{"formula": "MgF2 (polycrystal, hot-pressed, at 8.5-12 GHz)", "source": "experimental", "static permittivity": 5.1}
{"formula": "Bi6.25La0.75Ti4NbO21 (at 1 kHz)", "source": "experimental", "static permittivity": 180}
{"formula": "Gd2(MoO4)3 (along c)", "source": "experimental", "static permittivity": 8}
{"formula": "InSb (300 K)", "source": "experimental", "static permittivity": 17.72}
{"formula": "Ba4Sm6.6667Li8Ti18O54 (ceramic, microwave frequency)", "source": "experimental", "static permittivity": 98.8}
{"formula": "LiTaO3 (constant stress (unclamped), along c)", "source": "experimental", "static permittivity": 44}
{"formula": "Y2BaCu0.25Zn0.75O5 (Pnma, ceramic, microwave frequency)", "source": "experimental", "static permittivity": 15.2}
{"formula": "SiO2 (quartz, at 1 kHz, 298 K)", "source": "experimental", "static permittivity": 4.5}
{"formula": "SiO2 (quartz, at 300 GHz)", "source": "experimental", "static permittivity": 4.4}
{"formula": "TiO2 (Pbca, brookite)", "source": "experimental", "static permittivity": 78}
{"formula": "BaTiO3 (ceramic, unpolarized ceramic)", "source": "experimental", "static permittivity": 1600}
{"formula": "BiI3 (rhombohedral, along c)", "source": "experimental", "static permittivity": 8.6}